Ba3S(GeOS3) is a wide-gap material with a band gap of 3.63 eV. BaCdGeS4's band gap is approximately 2.58 eV.